Values from experiment

Experiments find that Mg (293 K) has a longitudinal speed of sound of 5823 m/s.

Experiments find that KAlSi3O8 (orthoclase, average for the mineral) has a longitudinal speed of sound of 5800 m/s.

Experiment gives W (isotropic, derived from tabulated elastic moduli) a longitudinal speed of sound of 5395 m/s.

Experiment gives Bi6Cu2Se3.8Cl0.2O6 (polycrystal) a longitudinal speed of sound of 3000 m/s.

Experiment gives Ni (quasi-longitudinal, bicrystal grain 2, parallel to the interface) a longitudinal speed of sound of 5686 m/s.

Experiments find that Y3Fe5O12 (garnet, along [001]) has a longitudinal speed of sound of 7210 m/s.

Experiment gives K0.8Na0.2NbO3 ([001]C-poled, along [100]) a longitudinal speed of sound of 7860 m/s.

Experiment gives Al2O3 (R-3c, sapphire, average value) a longitudinal speed of sound of 11000 m/s.